composition	thermal conductivity (experimental) [W/(cm K)]
Pt (at least 99.9% pure, 14 K)	9.3
GaN (film, 8e+18 carriers per cm³, n-type, HVPE film on sapphire, 300 K)	0.8
Al2O3 (1 MeV electron-irradiated to 1e17/cm2, peak value, 39 K)	52
TiC (300 K)	0.24
Au (purity at least 99.9%, 1200 K)	2.62
SiC (P63mc, 6H, doped about 1e17 cm-3, 300 K)	4.9
Cu (electrolytic, 99.95% Cu, 293 K)	3.9
GaP (zincblende, 300 K)	0.8
Mg (373 K)	1.5
Au (purity at least 99.9%, 80 K)	3.52
LiH (380.2 K)	0.151
SiC (approximate)	5
Mo	1.33
ThO2 (Fm-3m, ceramic, fluorite, 373 K)	0.105
SnO2 (ceramic, 98 wt% SnO2, bulk density 6.5 g/cm3, 315 K)	0.311
Al2SiO4F2 (topaz, natural Brazil topaz, some OH may replace F, along a, 416.8 K)	0.128
Fe3O4 (magnetite, annealed at 1500 K in CO/CO2, vacancy concentration 2e17 cm-3, 79.85 K)	0.278
Cd (P63/mmc, hexagonal close packed, 298 K)	0.969
Rb (Im-3m, bcc, 300 K)	0.58
InAs (near-intrinsic, 300 K)	0.27
SrTiO3 (along [100], 200 K)	0.141
Cu (99.99% pure, annealed, 4.2 K)	2.5
InSb (doped, electrical conductivity 2000 S/cm, 298 K)	0.17
Tc (hcp, 298 K)	0.506
Gd3Ga5O12 (garnet, 293 K)	0.1
UO2.01 (ceramic, corrected to theoretical density; sintered in hydrogen at 1650 C, 333 K)	0.07
PtSb2 (Pa-3, pyrite, total, 1-5e17 cm-3 active impurities, 300 K)	0.4
GaAs (approximate)	0.44
Nb (purity at least 99.9%, 1600 K)	0.735
Nd (polycrystal, provisional value, 373.2 K)	0.167
CaF2 (420.6 K)	0.0594
Fe (purity at least 99.9%, 3 K)	2.24